Experiments find that Si (for interstitial boron-substitutional carbon pair) has a defect level above the valence band of 0.29 eV.

Experiments find that Si (metastable defect, for interstitial Fe-substitutional In pair) has a defect level above the valence band of 0.15 eV.

Experiment gives GaAs (double donor, second donor level (++/+), for As antisite (EL2)) a defect level above the valence band of 0.5 eV.

Experiments find that CdTe (acceptor, Cl ion implanted, for A-center) has a defect level above the valence band of 0.12 eV.

Experiment gives Si (donor, for Ti) a defect level above the valence band of 0.3 eV.

Experiment gives GaAs (for Sn) a defect level above the valence band of 0.17 eV.

Experiment gives GaAs (F-43m, zincblende, acceptor, for Li) a defect level above the valence band of 0.023 eV.

Experiments find that Si (donor, for Mo) has a defect level above the valence band of 0.3 eV.

Experiments find that Si (film, interstitial boron-substitutional carbon pair, p-type epitaxial Si, for BiCs complex) has a defect level above the valence band of 0.26 eV.

Experiments find that Ge (acceptor, first hole, for Cu) has a defect level above the valence band of 0.04 eV.

Experiments find that Si (CiOi, +/0 transition, 3 MeV proton irradiated, for interstitial carbon-interstitial oxygen pair) has a defect level above the valence band of 0.343 eV.

Experiment gives GaAs (acceptor, 0/-, Ga site, for Cr) a defect level above the valence band of 0.76 eV.

Experiments find that Ge (acceptor, first (lowest) level, substitutional, for Cu) has a defect level above the valence band of 0.04 eV.

Experiments find that GaAs (acceptor, deep, one of two levels, for Cu) has a defect level above the valence band of 0.15 eV.

Experiments find that Si (p-type, electron-irradiated, for divacancy) has a defect level above the valence band of 0.19 eV.

Experiment gives Ge (acceptor, for Co) a defect level above the valence band of 0.2 eV.